Reported measurements

- Cu3.66Mo6S8 (R-3, rhombohedral, shortest intracluster distance, within Mo3 triangle, for Mo-Mo): bond length (measured) 2.659 Å
- Np (Im-3m, γ, bcc, for Np-Np): bond length (measured) 3.05 Å
- CaTiO3 (Pnma, orthorhombic perovskite, for Ca-O): bond length (measured) 2.363 Å
- CaI2 (CdX2 type, for Ca-I): bond length (measured) 3.12 Å
- MgI2 (CdX2 type, for Mg-I): bond length (measured) 2.918 Å
- CaMnBr4(H2O)8 (C2/m, for Mn-O): bond length (measured) 2.18 Å
- SiO2 (P41212, α-cristobalite, mean over SiO4 tetrahedron, for Si-O): bond length (measured) 1.606 Å
- Cu2FeSnS4 (I-42m, for Cu-S): bond length (measured) 2.31 Å
- GdMo6S8 (R-3, Chevrel phase, average of four intracluster distances, for Mo-S): bond length (measured) 2.457 Å
- NH4H2PO4 (half-hydrogen model, for O-H): bond length (measured) 1.07 Å
- Ba2BiYO6 (Fm-3m, ordered perovskite, for Ba-O): bond length (measured) 3.03 Å
- LaP (Fm-3m, NaCl type (B1), for La-P): bond length (measured) 3.018 Å
- NH4Br (Pm-3m, CsCl type, for NH4-Br): bond length (measured) 3.515 Å
- Mg2SiO4 (Pnma, forsterite, Si-O1, for Si-O): bond length (measured) 1.615 Å
- Co5Ge2.2Nd6 (P-6m2, for Co-Co): bond length (measured) 2.44 Å
- KMnCl3(H2O)2 (P-1, triclinic, Cl1 site, longer of two, for Mn-Cl): bond length (measured) 2.595 Å
- Cs2ZnCl4 (two equal bonds of four in distorted tetrahedron, for Zn-Cl): bond length (measured) 2.252 Å
- KAlSi3O8 (P-1, microcline, mean of T1o site, for Al-O): bond length (measured) 1.741 Å
- Pb0.45Ca0.55Fe0.5Ta0.5O3 (ceramic, perovskite, average B-site to oxygen distance, for Fe/Ta-O): bond length (measured) 1.97 Å
- Pt3Mn (atomically disordered, for Mn-Mn): bond length (measured) 2.751 Å
- HoTe (Fm-3m, NaCl type (B1), for Ho-Te): bond length (measured) 3.02 Å
- K2Sr(Pt(CN)4)2(H2O)6 (Pt-Pt spacing along chain, for Pt-Pt): bond length (measured) 3.33 Å
- CaGa2S4 (Fddd, powder, orthorhombic, doped with 6 mol% Eu2+, for Ca-S): bond length (measured) 3 Å
- NH4MnF4(H2O)2 (C2/c, shorter equatorial bond, for Mn-F): bond length (measured) 1.833 Å